KCl (at 1584 nm, sylvite, 291 K) by measurement -> refractive index 1.4765
NH4Fe3H8(PO4)6(H2O)6 (at 589 nm, in the basal plane) by measurement -> refractive index 1.58